Values from experiment

compound, source, Néel temperature [K]
"TbVO3 (distorted perovskite, V sublattice)", lab-measured, 113
NpNiGa5 (transition from ferromagnetic to canted antiferromagnetic), lab-measured, 18
CeAuIn (Fe2P type), lab-measured, 5.7
MnO2, lab-measured, 86
"TbFe2Si2 (I4/mmm, polycrystal, BaAl4 type, Tb sublattice, in 5 kOe field)", lab-measured, 5.5
(V0.96Cr0.04)2O3 (transition to paramagnetic semiconductor), lab-measured, 180
"NdMn12 (I4/mmm, ThMn12 type)", lab-measured, 135
"MnGe (P213, B20, approximate; long-period helical magnetic order)", lab-measured, 170